{"formula": "MgO (recommended reference value G0, fully dense)", "source": "measured", "shear modulus [GPa]": 128}